Measurements on Ba23Ga8Sb2Se38 (orthorhombic) yield a band gap of 2.31 eV. By experiment, one obtains for S (native sulfur, approximate) a band gap of 2.6 eV. Measurements on InSb (F-43m, sphalerite, 298 K) yield a band gap of 0.17 eV. By experiment, one obtains for MgO a band gap of 7.78 eV.